Task: give the experimental result for Co.
Answer: melting point 1480 °C